By experiment, one obtains for ThOS a pressure derivative of the bulk modulus of 3.
By experiment, one obtains for PbO2 (II) a pressure derivative of the bulk modulus of 3.9.
Measurements on Fe3Al2Si3O12 (Ia-3d, powder, almandine, isothermal) yield a pressure derivative of the bulk modulus of 3.
Measurements on MgAl2O4 yield a pressure derivative of the bulk modulus of 4.4.
By experiment, one obtains for SiO2 (α) a pressure derivative of the bulk modulus of 6.4.
Measurements on C (diamond) yield a pressure derivative of the bulk modulus of 3.98.
By experiment, one obtains for As4S3 (β, isothermal, 298 K) a pressure derivative of the bulk modulus of 5.5.
By experiment, one obtains for NaCl (adiabatic modulus) a pressure derivative of the bulk modulus of 5.38.